Laboratory data

formula, source, linear thermal expansion coefficient [10⁻⁶/K]
TaC (293 to 2650 K), experimental, 8.2
V5Si3 (1043 to 1343 K), experimental, 11.1
"Ti3SiC2 (312 MAX phase, along c)", experimental, 10
"ZrB2 (P6/mmm, AlB2 type, 298 to 773 K)", experimental, 5.69
"Mo (along fiber axis, 298 K)", experimental, 4.9
"Bi2Te3 (along a, 293 K)", experimental, 12.9
"ZrSiO4 (ceramic, substantially pure body, 298 to 673 K)", experimental, 4.01
"Si3N4 (ceramic, 1500 K)", experimental, 4.5
La0.87Sr0.1Cr0.935Cu0.05Co0.015O3 (ceramic), experimental, 10.4
"ZnO (P63mc, wurtzite, along c)", experimental, 3
Al (600 K), experimental, 28.3
Sn (200 K), experimental, 19.6
"Y3Al5O12 (garnet, Nd-doped laser crystal)", experimental, 7
Au0.267Ag0.733 (293 to 1073 K), experimental, 20.1
Pb (292.12 K), experimental, 28.68
"Zr (in the basal plane, 873 K)", experimental, 6.945
"Al2O3 (ceramic, 99% alumina, 300 to 600 K)", experimental, 9
"La2Zr2O7 (Fd-3m, pyrochlore, 1373 K)", experimental, 9
Cu (technical-grade copper), experimental, 17
CoAl2O4 (spinel), experimental, 8.52
"KH2PO4 (tetragonal, along c, 298 K)", experimental, 35.9
"U (α, along a, 273 to 373 K)", experimental, 21
"LiYF4 (I41/a, scheelite, Nd-doped laser crystal, along a)", experimental, 13
In0.65Ga0.35As0.79P0.21 (300 K), experimental, 5.6